Experimental results

- Pb (approximate, surface state affects value): work function (measured) 4.04 eV